Experimental results

formula	standard entropy (experimental) [J/(mol K)]
Ag2SO4 (298 K)	201
ZnCl2 (298 K)	112
Fe3O4 (Fd-3m, magnetite, 298 K)	151
Na2Ti3O7 (298 K)	234